{"formula": "Cd (sublimation enthalpy, standard state)", "source": "experimental", "cohesive energy [kJ/mol]": 111}
{"formula": "Pd (enthalpy of formation of monatomic gas at 298 K, 298 K)", "source": "experimental", "cohesive energy [kJ/mol]": 372.3}
{"formula": "Cu (enthalpy of atomisation at 298 K, 298 K)", "source": "experimental", "cohesive energy [kJ/mol]": 336.8}
{"formula": "Ba", "source": "experimental", "cohesive energy [kJ/mol]": 181}
{"formula": "Y", "source": "experimental", "cohesive energy [kJ/mol]": 422}
{"formula": "Cu (heat of atomization)", "source": "experimental", "cohesive energy [kJ/mol]": 338.3}
{"formula": "Er (enthalpy of atomisation)", "source": "experimental", "cohesive energy [kJ/mol]": 317.2}
{"formula": "C (Fd-3m, diamond, enthalpy of atomisation at 298 K, 298.15 K)", "source": "experimental", "cohesive energy [kJ/mol]": 714.79}
{"formula": "Au (atomisation enthalpy at 298 K from standard-state element, 298 K)", "source": "experimental", "cohesive energy [kJ/mol]": 368.2}
{"formula": "Ge (enthalpy of atomization at 298 K, 298 K)", "source": "experimental", "cohesive energy [kJ/mol]": 372}
{"formula": "Ba (standard atomisation enthalpy)", "source": "experimental", "cohesive energy [kJ/mol]": 176}
{"formula": "Ce (enthalpy of atomisation at 298 K, not 0 K, 298 K)", "source": "experimental", "cohesive energy [kJ/mol]": 423}